Laboratory data

As measured, Sm2(SO4)3(H2O)8 (to O(2), one of eight Sm-O, for Sm-O) is found to have a bond length of 2.341 Å.

SrF2 (cubic, for Sr-F) was studied experimentally, and its bond length equals 2.512 Å.

KHSeO4 (O acting as H-bond acceptor, for Se-O) was studied experimentally, and its bond length equals 1.646 Å.

As measured, H3PO3 (Pna21, P=O double bond, for P-O) is found to have a bond length of 1.5 Å.